{"formula": "LiTi2O4 (Fd-3m, spinel, from ratio of specific-heat to susceptibility density of states)", "source": "measured", "electron–phonon coupling constant": 0.34}
{"formula": "Pb", "source": "measured", "electron–phonon coupling constant": 1.5}
{"formula": "Tl (recommended thermodynamic lambda)", "source": "measured", "electron–phonon coupling constant": 0.8}
{"formula": "Nb3Ge (film)", "source": "measured", "electron–phonon coupling constant": 1.64}
{"formula": "Ag0.20Zn0.80", "source": "measured", "electron–phonon coupling constant": 0.303}
{"formula": "Nb3Ge (A-15, tunnelling)", "source": "measured", "electron–phonon coupling constant": 1.55}
{"formula": "Pb0.9Tl0.05Bi0.05 (tunnelling)", "source": "measured", "electron–phonon coupling constant": 1.56}
{"formula": "Mg (P63/mmc, hcp, tunnelling)", "source": "measured", "electron–phonon coupling constant": 0.29}
{"formula": "Zn (empirical, from tunnelling or Tc measurements)", "source": "measured", "electron–phonon coupling constant": 0.43}
{"formula": "Ba(Fe0.92Co0.08)2As2", "source": "measured", "electron–phonon coupling constant": 0.12}
{"formula": "HfMoNbTiZr (bcc, McMillan)", "source": "measured", "electron–phonon coupling constant": 0.63}
{"formula": "V3Ga0.4Si0.6 (A15)", "source": "measured", "electron–phonon coupling constant": 0.64}
{"formula": "La0.82Al0.18 (amorphous, from low-temperature thermopower enhancement)", "source": "measured", "electron–phonon coupling constant": 1.3}
{"formula": "Sn (from Tc and Debye temperature, mu* = 0.1, McMillan)", "source": "measured", "electron–phonon coupling constant": 0.6}
{"formula": "Au (empirical, from tunnelling, Tc and specific heat)", "source": "measured", "electron–phonon coupling constant": 0.14}
{"formula": "Y (empirical, from tunnelling, Tc and specific heat)", "source": "measured", "electron–phonon coupling constant": 0.26}